Reported measurements

composition	density (lab-measured) [g/cm³]
Sr3Ce(PO4)(CO3)3 (daqingshanite-(Ce), trigonal, calculated from measured cell, natural mineral)	3.7
AuAgTe4	8.1